Measured properties

- Sr3Si6O3N8 (powder, monoclinic, approximate composition SrSi2ON8/3): monoclinic angle β (experimental) 92 °
- Cr3Ga4 (Fe3Ga4 type, monoclinic): monoclinic angle β (experimental) 106 °
- KNa2ErSi8O19(H2O)5 (AV-9): monoclinic angle β (experimental) 90 °
- Ba2CaCuGa2F14 (BaMnGaF7 type): monoclinic angle β (experimental) 92 °
- NiWO4 (monoclinic): monoclinic angle β (experimental) 89 °
- CaZrO3 (perovskite, distorted perovskite, multiple cell): monoclinic angle β (experimental) 92 °
- Nb2O5 (β, monoclinic): monoclinic angle β (experimental) 120 °
- Na3AlH6 (α, P21/n setting): monoclinic angle β (experimental) 90 °
- K3Mn(CN)6 (MDO2 monoclinic, crystals show stacking disorder): monoclinic angle β (experimental) 107 °
- Ca2.93Mg0.07Al0.02Si0.98O4.99 (powder, M3, supercell, Z = 36): monoclinic angle β (experimental) 94 °
- Na2Si2O5 (β): monoclinic angle β (experimental) 104 °
- Ba2Zn(PO3)6: monoclinic angle β (experimental) 98 °
- KEuSiS4 (monoclinic, 170 K): monoclinic angle β (experimental) 108 °
- CaAl2Si4O12(H2O)2 (wairakite): monoclinic angle β (experimental) 90 °
- Hg4GeS6 (low-temperature monoclinic): monoclinic angle β (experimental) 109 °
- Ca2MgWO6 (monoclinic perovskite, 298 K): monoclinic angle β (experimental) 90 °
- BaY2F8 (powder): monoclinic angle β (experimental) 100 °
- Ag2S (α-Ag2S acanthite, P21/n setting, 298 K): monoclinic angle β (experimental) 100 °
- Fe3(PO4)2(H2O)8 (vivianite): monoclinic angle β (experimental) 104 °
- Mn2Os(CN)6(H2O)8 (monoclinic): monoclinic angle β (experimental) 99 °
- Sn2P2Se6: monoclinic angle β (experimental) 91 °
- Cu1.12Ag0.81Pb0.27Bi5.35S9 (makovickyite): monoclinic angle β (experimental) 99 °
- Al(UO2)3(PO4)2O(OH)(H2O)7 (upalite): monoclinic angle β (experimental) 112 °
- NaCr(SiO3)2 (ureyite, diopside type): monoclinic angle β (experimental) 107 °